Experimental results

As measured, Cr5S6 (ferrimagnetic; further magnetic transformation at 158 K) is found to have a Curie temperature of 305 K.
As measured, Sr2Fe0.95Sc0.05ReO6 (polycrystal, double perovskite, orthorhombic) is found to have a Curie temperature of 436 K.
As measured, TbFeAl is found to have a Curie temperature of 185 K.
La0.60Ba0.40Fe0.08Mn0.92O3 (perovskite, at 0.05 T) was studied experimentally, and its Curie temperature equals 229 K.
As measured, MnP (Pnma, MnP type) is found to have a Curie temperature of 298 K.
MgFe2O4 was studied experimentally, and its Curie temperature equals 715 K.
Dy (approximate) was studied experimentally, and its Curie temperature equals 85 K.
As measured, Fe3GeTe2 (monolayer, approximate value) is found to have a Curie temperature of 20 K.
Ho0.75Pr0.25Al2 (in 19 kOe field) was studied experimentally, and its Curie temperature equals 40 K.
As measured, Nd0.375Sm0.125Sr0.5MnO3 (perovskite) is found to have a Curie temperature of 230 K.
As measured, EuOs4As12 (Im-3, filled skutterudite) is found to have a Curie temperature of 25 K.
As measured, Fe82Mn8Zr10 (amorphous) is found to have a Curie temperature of 210 K.
As measured, NiMnSb is found to have a Curie temperature of 750 K.
As measured, BaFe12O19 is found to have a Curie temperature of 720 K.
Rh2CoSn was studied experimentally, and its Curie temperature equals 457 K.
Na5Fe3F14 (chiolite type) was studied experimentally, and its Curie temperature equals 90 K.
Fe3O4 (cubic) was studied experimentally, and its Curie temperature equals 860 K.
As measured, Pr2Fe14B (tetragonal R2Fe14B) is found to have a Curie temperature of 564 K.
Ga0.98Mn0.02As (film, approximate, epitaxial layer) was studied experimentally, and its Curie temperature equals 50 K.
As measured, La(Fe0.88Si0.12)13 (Fm-3c, NaZn13 type) is found to have a Curie temperature of 198 K.
As measured, GdFe2 (crystalline compound) is found to have a Curie temperature of 785 K.
As measured, Zr0.99Gd0.01Zn2 is found to have a Curie temperature of 7 K.
Gd1.42Y1.53Pb0.05Fe4.03Mn0.28Ga0.68O12 (film, (110) epitaxial garnet film) was studied experimentally, and its Curie temperature equals 443 K.
As measured, Nd2Fe17C2.5 (R-3m, Th2Zn17 type, C content approximate) is found to have a Curie temperature of 659 K.
MnB2 (P6/mmm, AlB2 type) was studied experimentally, and its Curie temperature equals 157 K.
As measured, Fe2O3 (maghemite, approximate) is found to have a Curie temperature of 950 K.
Na5Fe2CoF14 (powder) was studied experimentally, and its Curie temperature equals 94 K.
LaFe11.05Co0.94Si1.01 was studied experimentally, and its Curie temperature equals 287 K.
As measured, GdFe2 is found to have a Curie temperature of 793 K.
Gd0.54Er0.46NiAl was studied experimentally, and its Curie temperature equals 30 K.
As measured, Tm3Fe5O12 (garnet, crystalline, approximate) is found to have a Curie temperature of 560 K.
Zn0.5Fe2.5O3.5F0.5 was studied experimentally, and its Curie temperature equals 365 K.